Experiment gives SrAl0.5Nb0.5O3 (cubic perovskite) a melting point of 1739 °C.
Experiments find that MgFe2O4 (spinel) has a melting point of 1780 °C.
Experiment gives Y3Fe5O12 a melting point of 1560 °C.
Experiments find that Gd2SiO5 (P21/c, monoclinic P2_1/c, congruent) has a melting point of 1900 °C.
Experiment gives NH4Fe(SO4)2(H2O)12 (alum) a melting point of 40 °C.
Experiments find that Mo3Ge (incongruent) has a melting point of 1750 °C.
Experiment gives K a melting point of 64 °C.
Experiment gives PbS a melting point of 1112 °C.
Experiment gives PbPt a melting point of 795 °C.
Experiment gives BaBi2B4O10 (congruent) a melting point of 730 °C.
Experiments find that PbS (Fm-3m, NaCl type) has a melting point of 1100 °C.
Experiment gives SF6 (above sublimation point, under pressure) a melting point of -50.2 °C.
Experiments find that WSi2 has a melting point of 2180 °C.
Experiments find that Hf (contains 0.0080% Zr) has a melting point of 2222 °C.
Experiments find that SiBrI3 has a melting point of 53 °C.
Experiment gives Ag3SbS3 (trigonal) a melting point of 486 °C.
Experiments find that CdTe (cubic crystals) has a melting point of 1090 °C.
Experiments find that Hf5Si3 has a melting point of 2300 °C.
Experiments find that Si2H6 has a melting point of -129.4 °C.
Experiment gives Pt20P7 (incongruent (peritectic)) a melting point of 590 °C.
Experiments find that GdC2 has a melting point of 2265 °C.
Experiments find that NdBr3 has a melting point of 683 °C.
Experiment gives P2O3 a melting point of 24 °C.
Experiments find that Nb5Si3 has a melting point of 2440 °C.